{"formula": "ZnCO3 (R-3c, at 656 nm, smithsonite, natural, about 1 wt% Fe, Mg, Ca oxides, in the basal plane)", "source": "lab-measured", "refractive index": 1.843}
{"formula": "Na3.06K0.97Mg0.38Ca0.05Sr0.03Ba0.02Al5.15Si30.86O72(H2O)17.25 (at 589 nm, ferrierite, natural sample, analysed composition, middle principal value)", "source": "lab-measured", "refractive index": 1.474}
{"formula": "BaB2O4 (at 702 nm, in the basal plane)", "source": "lab-measured", "refractive index": 1.6648}
{"formula": "Cu2(OH)3Cl (at 589 nm, paratacamite, least principal value)", "source": "lab-measured", "refractive index": 1.842}
{"formula": "Ag3AsS3 (at 633 nm, trigonal, in the basal plane)", "source": "lab-measured", "refractive index": 2.98}
{"formula": "SiC (at 200 nm, in the basal plane)", "source": "lab-measured", "refractive index": 3.96}
{"formula": "CaMg0.1Fe0.9Si2O6 (C2/c, at 589 nm, hedenbergite, minor Al2O3, Fe2O3 and excess MgSiO3/FeSiO3 neglected in composition; averaged over similar samples, least principal value)", "source": "lab-measured", "refractive index": 1.732}
{"formula": "CaAl4O7 (at 589 nm, monoclinic, middle principal value)", "source": "lab-measured", "refractive index": 1.617}